- (NH4)2SO4 (mascagnite): unit cell (experimental) a = 7.747 Å, b = 10.593 Å, c = 5.977 Å
- Pb9Sb22S42 (zinkenite): unit cell (experimental) a = 44.24 Å
- Ba4SiSb2Se11 (orthorhombic, 170 K): unit cell (experimental) a = 9.398 Å, b = 25.719 Å, c = 8.775 Å
- CaB2Si2O8 (danburite): unit cell (experimental) a = 8.04 Å, b = 8.77 Å, c = 7.74 Å
- SmScO3 (orthorhombic): unit cell (experimental) a = 5.53 Å, b = 5.76 Å, c = 7.95 Å
- Ca10(PO4)6(OH)2 (monoclinic, unique axis c setting, P21/b): unit cell (experimental) c = 6.881 Å
- BaTe (Fm-3m, NaCl (B1) type): unit cell (experimental) a = 6.999 Å
- SmTaO4 (monoclinic): unit cell (experimental) a = 5.405 Å
- Ba(UO2)3(MoO4)4(H2O)4: unit cell (experimental) a = 17.797 Å, b = 11.975 Å, c = 23.33 Å
- Cr3C2 (oP20): unit cell (experimental) a = 5.53 Å
- Ca2Mg5Si8O22F2 (fluor-tremolite, 293 K): unit cell (experimental) a = 9.781 Å, b = 18.007 Å, c = 5.267 Å
- MnS (F-43m, B3): unit cell (experimental) a = 5.59 Å
- PbSc0.5W0.25Ti0.25O3 (Fm-3m, powder, perovskite, B-site ordered, doubled perovskite cell): unit cell (experimental) a = 8.076 Å
- Co2N (powder, orthorhombic): unit cell (experimental) a = 2.848 Å, b = 4.636 Å, c = 4.339 Å
- Pd2Zn3 (Pm-3m, B2, phase stable above about 600 C): unit cell (experimental) a = 3.04 Å
- CoSb3 (Im-3, skutterudite, 298 K): unit cell (experimental) a = 9.039 Å
- K1.40Sn2.20Bi7.40Se14 (monoclinic): unit cell (experimental) a = 17.402 Å, b = 4.205 Å, c = 21.227 Å
- Ag8SnSe6 (β', 298 K): unit cell (experimental) a = 11.07 Å
- KUF6 (orthorhombic): unit cell (experimental) a = 5.61 Å, b = 11.46 Å, c = 7.96 Å
- CuS (covellite): unit cell (experimental) a = 3.79 Å
- PdGe (MnP type): unit cell (experimental) a = 6.258 Å, b = 5.781 Å, c = 3.481 Å
- Dy (hcp): unit cell (experimental) a = 3.593 Å
- Na2Sn(OH)6 (S1_2): unit cell (experimental) a = 5.96 Å, c = 14.2 Å
- Co2P2O7: unit cell (experimental) a = 13.248 Å, b = 8.345 Å, c = 9.004 Å
- CaAl2Si2O8 (monoclinic (pseudo-orthorhombic)): unit cell (experimental) a = 8.228 Å, b = 8.621 Å, c = 4.827 Å
- MnWO4 (huebnerite): unit cell (experimental) a = 4.85 Å, b = 5.77 Å, c = 4.98 Å
- KNiF3 (cubic perovskite, 78 K): unit cell (experimental) a = 4.001 Å
- ErMoB3: unit cell (experimental) a = 6.79 Å, b = 3.151 Å, c = 5.396 Å
- PtCd (P4/mmm, L1_0): unit cell (experimental) a = 4.184 Å, c = 3.816 Å
- SrCo0.7Al0.1Fe0.2O2.66 (Pm-3m, ceramic, cubic perovskite, slow cooled): unit cell (experimental) a = 3.873 Å
- Ni2MgSn (Fm-3m, D0_3): unit cell (experimental) a = 6.097 Å
- Na0.6TaS2 (Na content approximate): unit cell (experimental) a = 3.337 Å